The band gap of PbSb is 0 eV, as it is metallic. With a band gap of around 2.43 eV, Na8Pb2(Ge2S6)2 is a semiconductor. Pb3Na is a metallic conductor, and has no band gap. For PbO (tetragonal), $E_g$ = 1.9 eV. Another example is PbBi4Te7, with a band gap of 0.2 eV. For Pb3Nb2O8, the band gap is 2.72 eV.